Experimental results

- Si (double donor, second level, approximate, shallower with longer annealing, for oxygen thermal donor): defect level below the conduction band (lab-measured) 130 meV
- ZnO (donor, thermal activation energy, for Zn interstitial): defect level below the conduction band (lab-measured) 46 meV
- Si (donor, ground state, for P): defect level below the conduction band (lab-measured) 45.53 meV
- Ge (double donor, singly ionised Se+ ground state A1, for Se): defect level below the conduction band (lab-measured) 512.4 meV
- Si (neutral substitutional donor, ground state 1s(A1), for Se): defect level below the conduction band (lab-measured) 306.63 meV
- Ge (single donor, for O-H complex, 4 K): defect level below the conduction band (lab-measured) 12.46 meV
- Ga2O3 (C2/m, film, 3.2e+15 carriers per cm³, β, donor, Ga site, for Si): defect level below the conduction band (lab-measured) 44.7 meV
- GaN (shallow donor, tentative O assignment, for O): defect level below the conduction band (lab-measured) 32.6 meV
- GaN (film, 6e+16 carriers per cm³, donor, carrier activation energy at 6e16 cm-3, for Si): defect level below the conduction band (lab-measured) 34 meV
- C (film, diamond, donor, for P): defect level below the conduction band (lab-measured) 630 meV
- GaP (donor, O on P site, low temperature, onset of bound-to-continuum excitation, for O): defect level below the conduction band (lab-measured) 897 meV
- Al0.3Ga0.7As (film, apparent thermal emission activation energy, undoped MOVPE layer, for EL2): defect level below the conduction band (lab-measured) 820 meV
- SiC (P63mc, 4H, donor, hexagonal site, for P): defect level below the conduction band (lab-measured) 60 meV
- SnO2 (donor, for Sb): defect level below the conduction band (lab-measured) 35 meV
- Si (donor, neutral, ground state 1s(A1), for Bi, 10 K): defect level below the conduction band (lab-measured) 71 meV
- GaAs (film, EL2 electron trap, apparent activation energy, T^2 corrected, for arsenic antisite complex): defect level below the conduction band (lab-measured) 825 meV
- Si (isolated double donor, +/2+, 1s(A1) ground state, for Se): defect level below the conduction band (lab-measured) 593.3 meV
- GaAs (donor, III site, for Ge): defect level below the conduction band (lab-measured) 5.937 meV
- GaP (deep donor on P site, low temperature, bound-to-continuum onset, for O): defect level below the conduction band (lab-measured) 897 meV
- AlSb (zinc-blende, donor, substitutional on Sb site; optical transition plus effective-mass 2P± binding energy, for S, 10 K): defect level below the conduction band (lab-measured) 146.5 meV
- FeSi2 (Cmce, β, donor, Fe site, first of two levels, for Ni): defect level below the conduction band (lab-measured) 45 meV
- ZnO (donor, Zn site, for Al): defect level below the conduction band (lab-measured) 65 meV
- ZnO (P63mc, wurtzite, shallow donor, bond-centred interstitial, for H, 4.2 K): defect level below the conduction band (lab-measured) 53 meV
- GaAs (donor, Ga site, low temperature, for Ge): defect level below the conduction band (lab-measured) 5.882 meV